As measured, CuFe2O4 (ferrimagnetic Néel temperature, approximate) is found to have a Curie temperature of 455 °C. Co (Fm-3m, fcc) was studied experimentally, and its Curie temperature equals 1121 °C. Fe0.37Co0.52Cr0.11 (cubic) was studied experimentally, and its Curie temperature equals 127 °C. MgFe2O4 (spinel, 0.09 Mg on A sites) was studied experimentally, and its Curie temperature equals 410 °C. As measured, Fe7S8 (pyrrhotite, approximate) is found to have a Curie temperature of 320 °C. As measured, (MnO)0.253(ZnO)0.221(Fe2O3)0.526 (ceramic, hot-pressed) is found to have a Curie temperature of 130 °C. MnAs (shows thermal hysteresis) was studied experimentally, and its Curie temperature equals 45 °C. As measured, Li0.55Zn0.2Ti0.2V0.05Fe2O4 (ceramic, spinel) is found to have a Curie temperature of 463 °C. As measured, Ni0.468Fe0.532 is found to have a Curie temperature of 440 °C. As measured, Fe0.879Si0.121 (polycrystal, rapidly quenched, Fe-6.5 wt% Si) is found to have a Curie temperature of 700 °C. As measured, Ni0.5Fe0.5 (polycrystal, nominal 50% Ni, 25 um ribbon) is found to have a Curie temperature of 480 °C. CuFe2O4 (Fd-3m, spinel) was studied experimentally, and its Curie temperature equals 455 °C. Fe0.502Co0.476V0.022 was studied experimentally, and its Curie temperature equals 980 °C. As measured, Ba0.75Ca0.25Fe12O19 (powder) is found to have a Curie temperature of 430 °C. Fe2B (approximate; phase tentatively identified in crystallized PrFe9.8B3.2 ribbon) was studied experimentally, and its Curie temperature equals 740 °C. As measured, Ni3Fe (on heating, initially disordered, peak partly masked by ordering) is found to have a Curie temperature of 590 °C. As measured, SrFe12O19 (M-type hexagonal ferrite) is found to have a Curie temperature of 460 °C. As measured, Li0.54Zn0.2Ti0.2V0.04Fe2.02O4 (ceramic, spinel) is found to have a Curie temperature of 467 °C. Co0.974Nb0.026 (4 wt% Nb, solid solution limit) was studied experimentally, and its Curie temperature equals 1030 °C. Fe0.96Ge0.04 (α solid solution, heat treated at 1000 C) was studied experimentally, and its Curie temperature equals 744 °C.